Si (maximum, for Sb, 1373 to 1573 K) by measurement -> solid solubility 5e+19 per cm³
Si (intrinsic at diffusion temperature, for Cr, 1473 K) by measurement -> solid solubility 2.1e+15 per cm³
GaAs (for Au, 1173 K) by measurement -> solid solubility 2.5e+16 per cm³
Si (maximum, for Zn, 1543 K) by measurement -> solid solubility 1.5e+16 per cm³
Si (intrinsic Si, equilibrium with liquid phase, for Au, 1073 K) by measurement -> solid solubility 5.8e+14 per cm³
Si (approximate value, for Al, 1423 K) by measurement -> solid solubility 2e+19 per cm³
Si (maximum, for Li, 1473 K) by measurement -> solid solubility 7e+19 per cm³
Si (maximum, approximate, for O) by measurement -> solid solubility 2e+18 per cm³
Si (maximum, for Zn) by measurement -> solid solubility 6e+16 per cm³
Si (for As, 1423 K) by measurement -> solid solubility 1.8e+21 per cm³
Si (maximum, for Al, 1473 K) by measurement -> solid solubility 2e+19 per cm³
Si (maximum, for B, 1673 K) by measurement -> solid solubility 6e+20 per cm³